Laboratory data

Experiment gives CaV6O16(H2O)9 (hewettite) a density of 2.55 g/cm³.

Experiment gives PbCO3 (cerussite, average for mineral) a density of 6.6 g/cm³.

Experiment gives Bi6Pb4S9Se4 (P2/m, weibullite, calculated from X-ray cell) a density of 6.96 g/cm³.

Experiments find that SiO2 (quartz, rock crystal, unheated, 298 K) has a density of 2.65 g/cm³.

Experiments find that Mn (from specific gravity) has a density of 7.42 g/cm³.

Experiment gives BaSO4 (Pnma, barite, printed as specific gravity) a density of 4.5 g/cm³.

Experiments find that Bi2Mo3O12 (α, monoclinic) has a density of 6.197 g/cm³.

Experiment gives CdNd2S4 (I-43d, Th3P4 type, directly measured) a density of 5.4 g/cm³.

Experiments find that SrZrO3 (theoretical (X-ray) density, alternative report) has a density of 5.52 g/cm³.

Experiments find that CdSnSCl2 (orthorhombic, calculated from X-ray cell) has a density of 4.491 g/cm³.

Experiment gives Cu3As (domeykite, hexagonal, specific gravity) a density of 8 g/cm³.

Experiments find that Na4TiZr2O4(CO3)4 (C2/c, sabinaite) has a density of 3.36 g/cm³.